Reported measurements

composition	density (experimental) [g/cm³]
CuLaPbS3 (orthorhombic, calculated from X-ray cell)	6.341